As measured, PbF2 (Fm-3m, fluorite, to orthorhombic alpha-PbCl2 structure, approximate, 298 K) is found to have a transition pressure of 4 kbar.